## SrTiO3 (oxygen-deficient, n-type)
Lab-measured results
Debye temperature: 433 K

## Er3Al5O12
Lab-measured results
Debye temperature: 630 K

## Hf (from measurements near half the Debye temperature)
Lab-measured results
Debye temperature: 195 K

## Mn (α)
Lab-measured results
Debye temperature: 410 K